Values from experiment

Re (hcp, 293 K) was studied experimentally, and its resistivity equals 18.8 μΩ cm.
Cu (electrolytic, 99.95% Cu, 293 K) was studied experimentally, and its resistivity equals 1.71 μΩ cm.
Tl2P8W32O112 (ceramic, sintered, 300 K) was studied experimentally, and its resistivity equals 790 μΩ cm.
Ni (wrought) was studied experimentally, and its resistivity equals 7 μΩ cm.
WSi2 (tetragonal) was studied experimentally, and its resistivity equals 12 μΩ cm.
Rh (heading says room temperature, text says near 0 C) was studied experimentally, and its resistivity equals 4.58 μΩ cm.
BaB6 (Pm-3m, CaB6 type) was studied experimentally, and its resistivity equals 77 μΩ cm.
NbB2 (298 K) was studied experimentally, and its resistivity equals 26 μΩ cm.